Values from experiment

As measured, BeO (ceramic, 99.5% BeO, density 2.80 g/cm3, 293 to 773 K) is found to have a linear thermal expansion coefficient of 7.3 10⁻⁶/K. Na (linear term of expansion polynomial about 0 C, 273 K) was studied experimentally, and its linear thermal expansion coefficient equals 68.93 10⁻⁶/K. Al2O3 (R-3c, α, 2000 K) was studied experimentally, and its linear thermal expansion coefficient equals 11.37 10⁻⁶/K. BaPr0.7Y0.3Co2O6 (double perovskite, oxygen-deficient (O6-delta), linear over whole range, 323 to 1073 K) was studied experimentally, and its linear thermal expansion coefficient equals 17.6 10⁻⁶/K.